{"formula": "Cr0.51Fe0.49 (for Cr, 1223 to 1523 K)", "source": "experimental", "diffusion prefactor D0 [cm²/s]": 40}
{"formula": "Ba (chemical diffusion, dilute solute, for H, 473 to 893 K)", "source": "experimental", "diffusion prefactor D0 [cm²/s]": 0.004}
{"formula": "InP (F-43m, zincblende, for P)", "source": "experimental", "diffusion prefactor D0 [cm²/s]": 7e+10}
{"formula": "Al0.908Zn0.092 (for Zn, 633 to 848 K)", "source": "experimental", "diffusion prefactor D0 [cm²/s]": 0.2}
{"formula": "CaCO3 (R-3c, calcite, at 0.02-24 bar, for C)", "source": "experimental", "diffusion prefactor D0 [cm²/s]": 700}
{"formula": "Ti (polycrystal, β, Fe-55 tracer, for Fe, 1173 to 1523 K)", "source": "experimental", "diffusion prefactor D0 [cm²/s]": 0.0078}
{"formula": "Si (for O)", "source": "experimental", "diffusion prefactor D0 [cm²/s]": 0.23}
{"formula": "Mo (Im-3m, bcc, low-temperature term of two-exponential fit, for Mo)", "source": "experimental", "diffusion prefactor D0 [cm²/s]": 0.13}
{"formula": "Si (for Al, 1333 to 1513 K)", "source": "experimental", "diffusion prefactor D0 [cm²/s]": 8.69}
{"formula": "GaAs (for Zn, 1070 to 1370 K)", "source": "experimental", "diffusion prefactor D0 [cm²/s]": 3e-07}
{"formula": "Ti (polycrystal, β, second of two listed Arrhenius terms, for Sn, 1223 to 1873 K)", "source": "experimental", "diffusion prefactor D0 [cm²/s]": 10}
{"formula": "Ge (for H, 1000 to 1200 K)", "source": "experimental", "diffusion prefactor D0 [cm²/s]": 0.0027}
{"formula": "Au (for Ag)", "source": "experimental", "diffusion prefactor D0 [cm²/s]": 0.072}
{"formula": "BeO (same value parallel and perpendicular to c, for Be, 1773 to 2273 K)", "source": "experimental", "diffusion prefactor D0 [cm²/s]": 5.8e-05}
{"formula": "Th (polycrystal, β, for Co, 1613 to 1898 K)", "source": "experimental", "diffusion prefactor D0 [cm²/s]": 0.004}
{"formula": "Ti (P63/mmc, α, dilute, for N, 1173 to 1843 K)", "source": "experimental", "diffusion prefactor D0 [cm²/s]": 0.012}
{"formula": "KCl (Fm-3m, NaCl type, for Cl, 773 to 1013 K)", "source": "experimental", "diffusion prefactor D0 [cm²/s]": 178}
{"formula": "Fe (γ, for Fe)", "source": "experimental", "diffusion prefactor D0 [cm²/s]": 0.2}
{"formula": "Si (intrinsic, for Tl)", "source": "experimental", "diffusion prefactor D0 [cm²/s]": 16.5}
{"formula": "Si (for B)", "source": "experimental", "diffusion prefactor D0 [cm²/s]": 24}
{"formula": "Mg0.528Ag0.472 (for Ag, 773 to 973 K)", "source": "experimental", "diffusion prefactor D0 [cm²/s]": 0.33}
{"formula": "Pb (dilute, for Au)", "source": "experimental", "diffusion prefactor D0 [cm²/s]": 0.0041}
{"formula": "AgBr (for Br, 423 to 623 K)", "source": "experimental", "diffusion prefactor D0 [cm²/s]": 0.05}
{"formula": "Mo (bcc, for Mo)", "source": "experimental", "diffusion prefactor D0 [cm²/s]": 0.5}